Laboratory data

When Fe48.6Ni51.4 (fcc) is measured, the magnetic order is ferromagnetic. Researchers measured La0.8Ba0.2Mn0.8Fe0.1Ti0.1O3 (C2/c, polycrystal, monoclinic perovskite, observed at room temperature, 298 K) and found that its magnetic order is ferromagnetic. Researchers measured Fe3(PO4)2(H2O)4 (ludlamite) and found that its magnetic order is antiferromagnetic. When Sm2Fe23B3 (I-43d) is measured, the magnetic order is ferromagnetic. Researchers measured CuCr2O4 and found that its magnetic order is ferrimagnetic. Researchers measured La0.67Ca0.33MnO3 (film, perovskite, thick film on alumina, painted and fired) and found that its magnetic order is ferromagnetic. When SrFeO3 (cubic perovskite) is measured, the magnetic order is antiferromagnetic. Researchers measured Fe2O3 (powder, gamma) and found that its magnetic order is ferrimagnetic. When UPd2Al3 (ferromagnetic easy planes stacked antiferromagnetically along c) is measured, the magnetic order is antiferromagnetic. Researchers measured ErAgSe2 (polycrystal) and found that its magnetic order is antiferromagnetic. Researchers measured Tm3Co11B4 and found that its magnetic order is ferrimagnetic. Researchers measured CoPt (P4/mmm, CuAu type, ordered state) and found that its magnetic order is ferromagnetic. When Fe2(MoO4)3 (L-type) is measured, the magnetic order is ferrimagnetic. Researchers measured Cr0.9065Fe0.0935 (polycrystal) and found that its magnetic order is antiferromagnetic. Researchers measured EuNiO3 and found that its magnetic order is antiferromagnetic. Researchers measured Mn6N5 (θ, defect rock salt type, tetragonally distorted below Néel temperature) and found that its magnetic order is antiferromagnetic. When FeCl2 (R-3m, CdCl2 type, ferromagnetic layers coupled antiferromagnetically, low field) is measured, the magnetic order is antiferromagnetic. When FeRh (ordered, below transition to ferromagnetic phase) is measured, the magnetic order is antiferromagnetic. When Na2Fe5Si8O22(OH)2 (crocidolite, linear antiferromagnet) is measured, the magnetic order is antiferromagnetic. When SrFeO3 (cubic perovskite, helical spin structure) is measured, the magnetic order is antiferromagnetic. Researchers measured NiZrF6(H2O)6 (R-3) and found that its magnetic order is ferromagnetic. Researchers measured YCrO3 (Pnma) and found that its magnetic order is antiferromagnetic. Researchers measured Fe2SiO4 (fayalite, canted below 23 K) and found that its magnetic order is antiferromagnetic. When SrCoO3 (Pm-3m, cubic perovskite, high-pressure synthesis) is measured, the magnetic order is ferromagnetic. When CoTiO3 (R-3, ilmenite) is measured, the magnetic order is antiferromagnetic. Researchers measured La0.7Ca0.15Sr0.15Mn0.925Ga0.075O3 (R-3c, polycrystal, rhombohedral perovskite) and found that its magnetic order is ferromagnetic. Researchers measured Fe2O3 (hematite (α)) and found that its magnetic order is antiferromagnetic. When NpCr2Si2 (I4/mmm, ThCr2Si2 type) is measured, the magnetic order is antiferromagnetic. When YCo3FeB is measured, the magnetic order is ferromagnetic. When O2 (monoclinic) is measured, the magnetic order is antiferromagnetic. Researchers measured Pr0.5Ca0.5MnO3 (Pnma, orthorhombic perovskite, CE-type, charge-ordered insulator) and found that its magnetic order is antiferromagnetic. When FeO (wüstite) is measured, the magnetic order is antiferromagnetic.